Reported measurements

compound	transition pressure (experimental) [GPa]
TlNO3 (II, to phase III, 398.5 K)	0.7845
SrS (Fm-3m, NaCl-type (B1), to B2 (CsCl-type))	18
CuF2 (P21/c, powder, rutile-type P21/c, to fluorite-type Pbca structure, on compression, 298 K)	9
Bi (III, to phase IV)	7.4
Fe (Im-3m, α, bcc, A2, to ε, hcp (A3))	13
Sc (to tetragonal structure, approximate)	20
Bi (second of three listed transitions, pressure calibration point)	2.69
CsClO4 (II, to III, 473 K)	2.5
H2O (ice III, to ice V, at II-III-V triple point, 248.85 K)	0.344
Fe7S8 (pyrrhotite, ferrimagnetic to paramagnetic, hydrostatic, approximate)	2.8
HoDyYGdTb (P63/mmc, hcp, to Sm-type, onset on compression, 298 K)	4.4
TlNO3 (I, to phase II, 473.9 K)	0.69
TlNO3 (II, to phase III, 422.3 K)	1.1768
ZnS (semiconductor-metal transition, 298 K)	15.6
YbTe (Fm-3m, NaCl type, isostructural transition with valence change II to III)	15
Zr (P63/mmc, polycrystal, alpha (hcp), to omega, shock loading, lower purity (390 ppm O))	8.3